Measured properties

Ni0.35Fe0.65 (573 K) | lab-measured | resistivity 120 μΩ cm